Laboratory data

[experimental] YbCrO3 (Pnma, orthorhombic, approximate): melting point = 2590 K
[experimental] Xe (solid, melting or triple point): melting point = 161.4 K
[experimental] Ac (fcc): melting point = 1324 K
[experimental] Y3Al5O12 (Ia-3d, garnet): melting point = 2203 K
[experimental] CO (β (hexagonal)): melting point = 68.1 K
[experimental] Be3N2 (hexagonal): melting point = 2473 K
[experimental] Ta0.8Hf0.2C (approximate): melting point = 4223 K
[experimental] Pb (Fm-3m, fcc): melting point = 600.4 K
[experimental] Ru2Si3 (high-temperature modification, congruent): melting point = 1983 K
[experimental] Bi2O3: melting point = 1090 K
[experimental] Ni: melting point = 1720 K
[experimental] SeCl4 (sublimes at 469 K): melting point = 578 K
[experimental] Cd3As2: melting point = 994.15 K
[experimental] PbSe: melting point = 1353 K
[experimental] V2O5 (approximate): melting point = 923 K
[experimental] TaB2: melting point = 3270 K
[experimental] NbC0.78 (Fm-3m, B1 (NaCl)): melting point = 3886 K
[experimental] Pr2O3 (X-type cubic, recommended value): melting point = 2573 K
[experimental] N2 (solid, freezing temperature at 1 atm): melting point = 63.17 K
[experimental] HBO2 (III): melting point = 449.2 K
[experimental] Co (γ): melting point = 1768 K
[experimental] Ti (β): melting point = 1958 K
[experimental] ZrN: melting point = 3250 K
[experimental] MgTiO3: melting point = 1953 K
[experimental] BN (hexagonal (alpha)): melting point = 3000 K
[experimental] Zn (freezing point, IPTS-68 scale): melting point = 692.73 K
[experimental] FeI2: melting point = 860.15 K
[experimental] H2 (solid, para-hydrogen, at triple point pressure): melting point = 13.84 K
[experimental] Ca3(VO4)2 (R3c, approximate): melting point = 1700 K
[experimental] V2O3: melting point = 2210 K
[experimental] RbSb (P212121): melting point = 883 K
[experimental] ZnSe (sphalerite): melting point = 1793 K